Reported measurements

Al2O3 (along c) | measured | static permittivity 11.54
ZnWO4 (eps22, at 5 to 500 kHz, along b, 298 K) | measured | static permittivity 16.1
Ca2Ba3Ta2TiO12 (ceramic, at 3.4 GHz) | measured | static permittivity 61
LiTaO3 (along polar axis, constant stress assumed, along c) | measured | static permittivity 47
SiO2 (quartz, constant stress, along a) | measured | static permittivity 4.5
Mg4Nb2O9 (ceramic, ordered corundum-type, at microwave frequency, sintered at 1300 C) | measured | static permittivity 12.9
ZnSnP2 (F-43m, disordered zincblende, 300 K) | measured | static permittivity 10.8
LiF (bulk value) | measured | static permittivity 9.2
La2CoTiO6 (ceramic, at microwave frequency) | measured | static permittivity 23
NaCN (at 0.1 MHz, 293 K) | measured | static permittivity 7.55
Ca2Mg3Nb4TiO17 (ceramic, microwave frequency) | measured | static permittivity 26.2
SiO2 (amorphous, 298 K) | measured | static permittivity 3.9